Experimental results

formula	nanoindentation hardness (measured) [GPa]
Si (film, undoped LPCVD polysilicon, 50 nm indentation depth)	12